Measured properties

Researchers measured Sc(OH)3 (298.15 K) and found that its formation enthalpy is -1364 kJ/mol.
Researchers measured BeI2 and found that its formation enthalpy is -192.46 kJ/mol.
When SnCl2 (298 K) is measured, the formation enthalpy is -349.8 kJ/mol.
Researchers measured CaSiO3 (P-1, α (cyclowollastonite), 298.15 K) and found that its formation enthalpy is -1628.4 kJ/mol.
When NH4BrO3 (solid) is measured, the formation enthalpy is -213 kJ/mol.
Researchers measured Mo2S3 (298 K) and found that its formation enthalpy is -387 kJ/mol.
When Al(OH)3 (298 K) is measured, the formation enthalpy is -1285.4 kJ/mol.
Researchers measured Sb2O4 (298 K) and found that its formation enthalpy is -908 kJ/mol.
When Ca4Al2(OH)14(H2O)6 (298 K) is measured, the formation enthalpy is -8300.2 kJ/mol.
Researchers measured RbClO3 (298 K) and found that its formation enthalpy is -392 kJ/mol.
When NiS (millerite, 298.15 K) is measured, the formation enthalpy is -84.9 kJ/mol.
Researchers measured H2SeO4 (orthorhombic, 298 K) and found that its formation enthalpy is -538.1 kJ/mol.
Researchers measured TlCl (Pm-3m, CsCl type (B2), 298 K) and found that its formation enthalpy is -204.9 kJ/mol.
Researchers measured ThO2 (298 K) and found that its formation enthalpy is -1222 kJ/mol.
Researchers measured Ni3Ge and found that its formation enthalpy is -117 kJ/mol.
When Pt2Pu (298 K) is measured, the formation enthalpy is -190 kJ/mol.